[experimental] Pr2O3 (powder, in vacuum, for O, 973 to 1263 K): diffusion prefactor D0 = 0.045 cm²/s
[experimental] Si (for Ga, along [111], 1378 to 1633 K): diffusion prefactor D0 = 3.6 cm²/s
[experimental] Cu (Fm-3m, fcc, for Cu): diffusion prefactor D0 = 0.25 cm²/s
[experimental] Ta (Im-3m, bcc, for O): diffusion prefactor D0 = 0.006 cm²/s
[experimental] CsCl (Fm-3m, NaCl structure, for Xe, 743 to 923 K): diffusion prefactor D0 = 0.1 cm²/s
[experimental] Si (for Ga): diffusion prefactor D0 = 54 cm²/s
[experimental] V (bcc, low-temperature branch of curved Arrhenius plot, for V, 1113 to 1629 K): diffusion prefactor D0 = 0.36 cm²/s
[experimental] Pb (fcc, 0.12 at% Ag, for Ag, 493 to 558 K): diffusion prefactor D0 = 0.074 cm²/s